BiI3 exhibits a band gap of about 1.7 eV.

CsSnI2Br is a semiconductor. Its band gap is approximately 1.4 eV.